## Na0.825Ca0.172K0.003Al1.172Si2.828O8 (at 589 nm, oligoclase, natural, least principal value)
Experimental results
refractive index: 1.5351